Measured properties

Fe3Si (298 K) was studied experimentally, and its formation enthalpy equals -94 kJ/mol.
AlBr3 (monoclinic, 298 K) was studied experimentally, and its formation enthalpy equals -527 kJ/mol.
Ag2C2(AgNO3) (298 K) was studied experimentally, and its formation enthalpy equals 270 kJ/mol.
CaSO4 (insoluble, 298.15 K) was studied experimentally, and its formation enthalpy equals -1430 kJ/mol.
CaF2 (298 K) was studied experimentally, and its formation enthalpy equals -1220 kJ/mol.
Li2ZrO3 (298.15 K) was studied experimentally, and its formation enthalpy equals -1760 kJ/mol.
Cd3(SO4)3(H2O)8 (298 K) was studied experimentally, and its formation enthalpy equals -5170 kJ/mol.
As measured, Mn2SiO4 (Pnma, olivine, 298.15 K) is found to have a formation enthalpy of -1730 kJ/mol.
As measured, NH4ClO4 (solid) is found to have a formation enthalpy of -290 kJ/mol.
Be3N2 (cubic, 298.15 K) was studied experimentally, and its formation enthalpy equals -588 kJ/mol.
Hg2I2 (298 K) was studied experimentally, and its formation enthalpy equals -121 kJ/mol.
K2O2 (298.15 K) was studied experimentally, and its formation enthalpy equals -494 kJ/mol.
As measured, CaF2 (298.15 K) is found to have a formation enthalpy of -1230 kJ/mol.
Ga2O3 was studied experimentally, and its formation enthalpy equals -1080 kJ/mol.
BaMg2 (Laves phase) was studied experimentally, and its formation enthalpy equals -6.4 kJ/mol.
CrI3 (298 K) was studied experimentally, and its formation enthalpy equals -204 kJ/mol.
As measured, RbBr (Fm-3m, NaCl type) is found to have a formation enthalpy of -395 kJ/mol.
As measured, Cu7In3 (δ) is found to have a formation enthalpy of -85 kJ/mol.
SiC (β, 298.15 K) was studied experimentally, and its formation enthalpy equals -65 kJ/mol.
As measured, SnI4 (cubic) is found to have a formation enthalpy of -199 kJ/mol.
SiZr was studied experimentally, and its formation enthalpy equals -160 kJ/mol.
Co3Sn2 (NiAs type, 298 K) was studied experimentally, and its formation enthalpy equals -56 kJ/mol.
Na2SO4 (298.15 K) was studied experimentally, and its formation enthalpy equals -1390 kJ/mol.
As measured, NaNO3 (R-3c, soda niter, 298.15 K) is found to have a formation enthalpy of -467 kJ/mol.
As measured, Na2CrO4(H2O)10 (monoclinic, 298 K) is found to have a formation enthalpy of -4280 kJ/mol.
NH4ClO4 (orthorhombic, 298 K) was studied experimentally, and its formation enthalpy equals -290 kJ/mol.
CaS (298 K) was studied experimentally, and its formation enthalpy equals -473 kJ/mol.
B2(OH)4 (298.15 K) was studied experimentally, and its formation enthalpy equals -1410 kJ/mol.
As measured, CaTiSiO5 (titanite, 298.15 K) is found to have a formation enthalpy of -2600 kJ/mol.
CePO4 (monoclinic) was studied experimentally, and its formation enthalpy equals -1940 kJ/mol.
As measured, RbCl (298 K) is found to have a formation enthalpy of -439 kJ/mol.
As measured, ZnS (298 K) is found to have a formation enthalpy of -205 kJ/mol.